Experimental results

[experimental] InAs (F-43m, zinc blende, 300 K): elastic constant C11 = 83.29 GPa